Measured properties

Measurements on SiP yield a formation enthalpy of -15 kcal/mol.